Experimental results

formula	Schottky barrier for electrons (experimental) [eV]
SiC (F-43m, 3C, n-type, as-deposited contact, with Ag)	0.4